Experimental results

compound	unit cell (measured)
Ca3SiO5 (M3, alite, monoclinic subcell)	a = 12.235 Å, b = 7.073 Å, c = 9.298 Å
RbBr (Fm-3m, NaCl structure)	a = 6.854 Å
Cs2NaVF6 (R-3m, 12L elpasolite, Cs2NaCrF6 type)	a = 6.267 Å, c = 30.4 Å
SiC (21R)	a = 3.079 Å, c = 52.89 Å
NH4I (Fm-3m, NaCl type, above -14 C)	a = 7.244 Å
TmBr3(H2O)6 (monoclinic)	a = 9.92 Å, b = 6.698 Å, c = 8.056 Å
HSO3F	a = 4.868 Å, b = 6.736 Å, c = 9.359 Å
Na2CaMg5Si8O22F2 (fluor-richterite, 298 K)	a = 9.823 Å, b = 17.96 Å, c = 5.268 Å
Bi2Sr2CuO6 (BSCCO-2201)	a = 5.362 Å, b = 5.374 Å, c = 24.622 Å
Mo0.65Re0.35 (Pm-3n, A15)	a = 4.96 Å
LiAlSi2O6(H2O) (bikitaite)	a = 8.63 Å, b = 4.95 Å, c = 7.64 Å
Y0.7Ca0.3Ba2Cu3O6.25 (polycrystal)	a = 3.866 Å, c = 11.799 Å
NaGaSnS4 (cubic)	a = 13.016 Å
KI (cubic)	a = 7.066 Å
SrC2 (I4/mmm, C11)	a = 4.12 Å, c = 6.69 Å
AlN (2H)	a = 3.114 Å, c = 4.986 Å
Y2CoGa8 (P4/mmm, Ho2CoGa8 type)	a = 4.226 Å, c = 11.04 Å
(PbS)1.14(NbS2)2 (NbS2 (H) subcell of misfit layer compound)	a = 3.326 Å, b = 5.776 Å, c = 35.876 Å
Ni10P3Sn5 (T3, Ni10P3Sn5 type, triclinic)	a = 6.479 Å
YVO4 (I41/amd, H0_3 type)	a = 7.14 Å
Sn (beta, tetragonal)	a = 5.831 Å, c = 3.182 Å
K2Zn(CN)4 (cubic)	a = 12.565 Å
NaGdS2 (R-3m, α-NaFeO2 type)	a = 4.009 Å, c = 19.87 Å
CaFe2As2 (tetragonal)	a = 3.872 Å